Experiments find that Co0.48Ga0.52 (polycrystal, for Co) has an activation energy of diffusion of 72.3 kcal/mol.